Measured properties

formula & method & heat capacity [J/(mol K)] \\
\hline
Ag2S (298.15 K) & experiment & 75.5 \\
CaCO3 (298 K) & experiment & 81.88 \\
MnO2 (291 K) & experiment & 58.2 \\
NaCl (Fm-3m, rock salt, mean over 13 to 45 C, 286 to 318 K) & experiment & 53.6 \\
As2S3 (orpiment, 298 K) & experiment & 116.3 \\
ZnSb (Pbca, 298 K) & experiment & 52.05 \\
Al (approximate value) & experiment & 24.3 \\
Fe2O3 (hematite, 298.15 K) & experiment & 103.8 \\
TiF4 (298.15 K) & experiment & 114.3 \\
As (298 K) & experiment & 24.973 \\
NaAlSi2O6 (jadeite, 298 K) & experiment & 160 \\
NaB3O5 (298.15 K) & experiment & 121.83 \\
Al (electroplated, 298 K) & experiment & 24.3 \\
Cr23C6 (298 K) & experiment & 626 \\
Ba (298 K) & experiment & 28.2 \\
P (red V, 298.15 K) & experiment & 21.187 \\
LiCl (298 K) & experiment & 51 \\
Al (mean over 0-100 C, 273 to 373 K) & experiment & 24.7 \\
ZrO2 (ceramic) & experiment & 49.2 \\
C (Fd-3m, diamond, type Ia) & experiment & 6.31 \\
NaO2 (298 K) & experiment & 72.14 \\
Bi (powder, relative to water = 1, a few degrees above 0 C) & experiment & 25.2 \\
CuO (printed as molar C_V, 298 K) & experiment & 42.2 \\
Zn (298.15 K) & experiment & 25.48 \\